Values from experiment

[experimental] Cu1.94Se0.5S0.5 (polycrystal, p-type, approximate, hot pressed, 1000 K): thermal conductivity = 0.6 W/(m K)
[experimental] Cs2PbI2Cl2 (I4/mmm, Ruddlesden-Popper, lattice part, approximate, along c, 295 K): thermal conductivity = 0.37 W/(m K)
[experimental] Cu (phosphorized copper, 99.9+ % Cu, 293 K): thermal conductivity = 393 W/(m K)
[experimental] Fe0.661Ni0.339 (Invar, 35 wt% Ni, 65 wt% Fe, 293 K): thermal conductivity = 11 W/(m K)
[experimental] Fe (α, 298 K): thermal conductivity = 80.5 W/(m K)
[experimental] Nb (Im-3m, bcc, 293 K): thermal conductivity = 54.4 W/(m K)
[experimental] W (2200 K): thermal conductivity = 101.5 W/(m K)
[experimental] LiLuF4 (Ho-doped laser crystal, along a): thermal conductivity = 4.3 W/(m K)
[experimental] W (wire): thermal conductivity = 168 W/(m K)
[experimental] Ge (Fd-3m, diamond cubic, 400 K): thermal conductivity = 43.2 W/(m K)
[experimental] CaF2 (crystal 1, 383 K): thermal conductivity = 7.1 W/(m K)
[experimental] Al (pure, 299 K): thermal conductivity = 216 W/(m K)
[experimental] Na0.01Sn0.96Pb0.04Se (polycrystal, p-type, perpendicular to pressing direction, 773 K): thermal conductivity = 0.45 W/(m K)
[experimental] BiCuSeO (total, undoped, 300 K): thermal conductivity = 0.86 W/(m K)
[experimental] Ge (n-type doped, bare substrate, 300 K): thermal conductivity = 58.4 W/(m K)
[experimental] Al2O3 (ceramic, 99.5% Al2O3, dense, 298 K): thermal conductivity = 29.3 W/(m K)